Reported measurements

Cu0.77Zn0.23 (fcc) | measured | stacking-fault energy 0.015 J/m²
ZnO ((0001) face, basal fault, vector 1/3[10-10], from 1.5 nm partial separation, isotropic elasticity) | measured | stacking-fault energy 0.14 J/m²
ZnTe (F-43m, zincblende, intrinsic) | measured | stacking-fault energy 0.016 J/m²
Ag (intrinsic) | measured | stacking-fault energy 0.017 J/m²
Cu0.706Zn0.294 (fcc, Cu-30 wt% Zn) | measured | stacking-fault energy 0.02 J/m²